Task: give the experimental result for LaF3 (hexagonal, LaF3 type).
Answer: unit cell a = 4.14 Å, c = 7.33 Å

Q: What unit cell has been measured for UGaNi (P-62m, Fe2P type, 5 K)?
A: a = 6.7 Å, c = 4.01 Å.

Q: What unit cell has been measured for Y7Rh3 (P63mc, Th7Fe3 type)?
A: a = 9.78 Å, c = 6.19 Å.

Task: give the experimental result for BeCo (Pm-3m, CsCl type, 298 K).
Answer: unit cell a = 2.61 Å

Q: What unit cell has been measured for Ni2TiAl (Fm-3m, L2_1)?
A: a = 5.87 Å.

Task: give the experimental result for BaO2 (I4/mmm, CaC2 type, larger face-centred tetragonal cell).
Answer: unit cell a = 5.38 Å

Task: give the experimental result for CaPt2 (Fd-3m, C15 Cu2Mg type).
Answer: unit cell a = 7.63 Å

Task: give the experimental result for Dy2CoB3 (rhombohedral, 298 K).
Answer: unit cell a = 5.4 Å, c = 23.05 Å